Laboratory data

When Ta (Im-3m, bcc, for O) is measured, the activation energy of diffusion is 110.4 kJ/mol.